Reported measurements

composition & method & vacancy formation energy [eV] \\
\hline
Ni (monovacancy, trapping model analysis) & experiment & 1.73 \\
Ni & experiment & 1.54 \\
Be (P63/mmc, hcp) & experiment & 0.86 \\
Ni76Al24 (Pm-3m, L1_2, nominal value) & experiment & 1.6 \\
Au (Fm-3m) & experiment & 0.97 \\
Pt & experiment & 1.23 \\